Reported measurements

formula, source, unit cell
"YPO4 (I41/amd, xenotime)", experimental, "a = 6.89 Å, c = 6.04 Å"
"CeFe2Si2 (I4/mmm, CeAl2Ga2 type)", experimental, "a = 3.99 Å, c = 9.88 Å"
"TbCo2B2 (I4/mmm, 298 K)", experimental, a = 3.56 Å
SrSO4 (celestine), experimental, "a = 8.36 Å, b = 5.35 Å, c = 6.87 Å"
"(NH4)2Mn(SO4)2(H2O)6 (Tutton salt, monoclinic)", experimental, a = 9.37 Å
TbSb (cubic), experimental, a = 6.17 Å
"Ag3Pb2Sb3S8 (diaphorite, monoclinic)", experimental, c = 5.89 Å
"Al71Ni16Co13 (decagonal quasicrystal, S1 superstructure, rounded period along tenfold axis, along c)", experimental, c = 8 Å
"LiHoS2 (R-3m, α-NaFeO2 type)", experimental, "a = 3.9 Å, c = 18.68 Å"
NH4Br (CsCl type), experimental, a = 4.05 Å
"LaFePO (P4/nmm, ZrCuSiAs structure)", experimental, "a = 3.96 Å, c = 8.51 Å"
"NiSO4(H2O)6 (retgersite, 298 K)", experimental, "a = 6.78 Å, c = 18.28 Å"
"La0.9Pr0.1Fe0.7Ni0.3O3 (powder, orthorhombic perovskite)", experimental, "a = 5.5 Å, b = 7.81 Å, c = 5.46 Å"
CrPr2S4 (monoclinic), experimental, "a = 10.92 Å, c = 5.9 Å"
Tl (hexagonal), experimental, a = 3.46 Å
WSi2 (tetragonal), experimental, a = 3.21 Å
"Ca5Mn(Si3O9)2 (dalnegorskite, natural sample, some Fe on Mn site)", experimental, "a = 7.26 Å, b = 7.86 Å, c = 7.88 Å"
"YbF3 (hexagonal high-temperature YF3 type, high-temperature modification, tentative hexagonal cell)", experimental, "a = 6.99 Å, c = 8.32 Å"
"HfBe2 (P6/mmm, AlB2 type)", experimental, "a = 3.79 Å, c = 3.17 Å"
Se (α-monoclinic), experimental, "a = 9.05 Å, b = 9.08 Å, c = 11.6 Å"
"TbAuCu4 (F-43m, powder, AuBe5 type, annealed at 500 C, value read from a graph, 298 K)", experimental, a = 7.13 Å
"Fe3W3C (Fd-3m, cubic)", experimental, a = 11.04 Å
"Rb2S (Fm-3m, CaF2 type)", experimental, a = 7.66 Å
"C60 (1D-O orthorhombic polymer, Pmnn setting, polymerised at 1.2 GPa, 573 K)", experimental, "a = 9.1 Å, b = 9.83 Å, c = 14.72 Å"